Measured properties

By experiment, one obtains for Ni (3s, for Ni) a core-level binding energy of 111 eV.
By experiment, one obtains for Si3N4 (powder, Si 2p, HF-leached powder, main deconvoluted peak, for Si) a core-level binding energy of 101.4 eV.
By experiment, one obtains for MgF2 (1s, for Mg) a core-level binding energy of 1305 eV.
By experiment, one obtains for Co (2p1/2, for Co) a core-level binding energy of 793.3 eV.
Measurements on Ru (2p3/2, for Ru) yield a core-level binding energy of 2838.6 eV.
Measurements on Pb (5d3/2, for Pb) yield a core-level binding energy of 20.2 eV.
Measurements on Cs7O (4d3/2, for Cs) yield a core-level binding energy of 79.8 eV.
Measurements on U (5s, for U) yield a core-level binding energy of 321 eV.
By experiment, one obtains for InCl (film, Cl 2p; in thin mixed surface film on InP, for Cl) a core-level binding energy of 198.3 eV.
By experiment, one obtains for Cs11O3Rb7 (4p3/2, for Cs) a core-level binding energy of 161 eV.
By experiment, one obtains for Er (4d3/2, for Er) a core-level binding energy of 172 eV.
Measurements on NaNO2 (Na 1s, for Na) yield a core-level binding energy of 1071.4 eV.
Measurements on Ag (3d3/2, for Ag) yield a core-level binding energy of 374.3 eV.
Measurements on NbAs (3d, for As) yield a core-level binding energy of 40.8 eV.
Measurements on Sc (2s, for Sc) yield a core-level binding energy of 498 eV.
Measurements on UO2 (Fm-3m, fluorite, 4f5/2, charging and energy reference uncertain, for U) yield a core-level binding energy of 391.5 eV.